{"formula": "Ta3O7F (orthorhombic)", "source": "measured", "unit cell": "c = 8.915 Å"}
{"formula": "(NH4)11.41Na1.36Al13.36Si22.64O72.45(H2O)20.6 (phillipsite)", "source": "measured", "unit cell": "a = 10.051 Å, b = 14.202 Å, c = 8.728 Å"}
{"formula": "AlCl2Br (AlCl3 type)", "source": "measured", "unit cell": "a = 6.06 Å, b = 10.5 Å, c = 6.34 Å"}
{"formula": "Ni48Mn39In9Si4 (polycrystal, 10M monoclinic martensite, as-spun ribbon, 298 K)", "source": "measured", "unit cell": "a = 4.411 Å, b = 5.9 Å, c = 21.258 Å"}
{"formula": "Mg12Si4O19(OH)2 (phase B, approximate value)", "source": "measured", "unit cell": "b = 14.2 Å, c = 10 Å"}
{"formula": "Sm2CoGe2 (Sc2CoSi2 type, monoclinic, gamma = 118.53 deg)", "source": "measured", "unit cell": "a = 10.818 Å, b = 10.343 Å, c = 4.254 Å"}
{"formula": "GdCr4Al8 (I4/mmm, CeMn4Al8 type)", "source": "measured", "unit cell": "a = 8.967 Å, c = 5.128 Å"}
{"formula": "Ag10Pb4(Sb17Bi9)S48 (oscarkempffite, orthorhombic)", "source": "measured", "unit cell": "a = 13.199 Å, b = 19.332 Å, c = 8.294 Å"}